Se (from data near half the Debye temperature, calorimetric) by measurement -> Debye temperature 150 K
TbB12 by measurement -> Debye temperature 1240 K
Co (fitted where Cv is about half the Dulong-Petit value, calorimetric) by measurement -> Debye temperature 385 K
Cu (Debye-function fit to heat capacity data, calorimetric) by measurement -> Debye temperature 315 K
KCl (Debye fit near T/theta = 0.3, calorimetric) by measurement -> Debye temperature 230 K
S (from specific heat between half and 1.5 times theta, calorimetric) by measurement -> Debye temperature 180 K
Li0.61CoO2 (fit includes Schottky anomaly, calorimetric) by measurement -> Debye temperature 501 K
PdCoO2 (from out-of-plane resistivity, along c, resistivity) by measurement -> Debye temperature 310 K
I8Sn19.3Cu1.7Zn3P19.9 (type-I clathrate, from thermal expansion fit) by measurement -> Debye temperature 280 K
La (fitted to heat capacity near half the Dulong-Petit value, calorimetric) by measurement -> Debye temperature 132 K
Ag (Fm-3m, fcc, low-temperature limit, calorimetric) by measurement -> Debye temperature 226 K
Th (resistivity) by measurement -> Debye temperature 144 K
KBr (Debye fit to specific heat over the temperature range, calorimetric, 79 to 417 K) by measurement -> Debye temperature 177 K
InSb (high-temperature limit) by measurement -> Debye temperature 274 K
Eu (at 0 K, elastic) by measurement -> Debye temperature 118 K
LiF (calorimetric, 0 K) by measurement -> Debye temperature 740 K
Mg (P63/mmc, hcp) by measurement -> Debye temperature 318 K
Mn (fit where heat capacity is half the Dulong-Petit value, calorimetric) by measurement -> Debye temperature 400 K
LiCl (elastic) by measurement -> Debye temperature 391 K
Yb (limit T to 0 K, calorimetric) by measurement -> Debye temperature 118 K
KCl by measurement -> Debye temperature 214 K
Co (average over temperature range, calorimetric) by measurement -> Debye temperature 445 K
Mg2SiO4 (elastic, 1000 K) by measurement -> Debye temperature 718 K
Pb (cubic, elastic, 0 K) by measurement -> Debye temperature 105 K